Experimental results

## Si (Fd-3m, at 620 nm, diamond cubic)
Lab-measured results
refractive index: 3.906

## NaAlSi3O8 (P-1, at 589 nm, albite, least principal value)
Lab-measured results
refractive index: 1.527

## ZrF4 (at 589 nm, monoclinic)
Lab-measured results
refractive index: 1.59

## KTeF5(H2O) (at 589 nm, least principal value)
Lab-measured results
refractive index: 1.436

## Ca2ThSi8O20 (at 589 nm, ekanite, natural crystalline, non-metamict, along c)
Lab-measured results
refractive index: 1.568

## PbCuNd(CO3)3(OH)(H2O)1.5 (Pnma, at 589 nm, schuilingite-(Nd), middle principal value)
Lab-measured results
refractive index: 1.77

## Cr (at 633 nm)
Lab-measured results
refractive index: 3.19

## CsI (infrared)
Lab-measured results
refractive index: 1.74